Measured properties

BeAl2O4 (Pnma, at 589 nm, chrysoberyl, Cr-doped, least principal value) | experimental | refractive index 1.746